compound	cohesive energy (measured) [kcal/mol]
Bi (sublimation enthalpy at 298 K, 298 K)	49.5
CaS (six-coordinate structure)	222
SrO	256
Rb (heat of sublimation at room temperature, 298 K)	18.9
Sc (hcp, heat of sublimation at 25 C, 298 K)	90.3
Ag (enthalpy of atomisation at 298 K, 298 K)	67.9
BaCl2	305.5
Tm (enthalpy of formation of gaseous atoms at 298 K, 298 K)	55.5
Sr (standard enthalpy of formation of gaseous atoms)	39
Au (heat of vaporization to atoms)	82.3
ZnCl2 (298 K)	184.8
Ge (heat of formation of monatomic gas)	90
Tl (tabulated as atomization energy of the element)	43.6
Mg (P63/mmc, hcp, sublimation enthalpy at 298 K, 298 K)	35.91
C (graphite, heat of sublimation)	170
Sc (atomization enthalpy at 298 K, 298 K)	90.3
Yb (atomization enthalpy at 298 K, 298 K)	36.35
Hf (heat of sublimation to monatomic gas at 298 K, 298 K)	148.4
Sn (body-centred tetragonal, atomization enthalpy at 298 K, 298 K)	72
KCl (Fm-3m, rock-salt)	154.6
Al (298 K)	74.4
MnS (Fm-3m, NaCl type)	182.6
Rh (sublimation enthalpy at 298 K, 298 K)	132.8
C (graphite, enthalpy of sublimation to monatomic gas, 298.16 K)	171.7